Measured properties

- CsPbI2Br: exciton binding energy (lab-measured) 22 meV
- CuGaSe2 (I-42d, chalcopyrite): exciton binding energy (lab-measured) 20 meV